composition	resistivity (experimental) [μΩ cm]
Ag0.7978Pd0.2022 (350 K)	10.47
Pd (electrical conductivity)	10.5
Hg (solid, 223 K)	21.3
Eu	83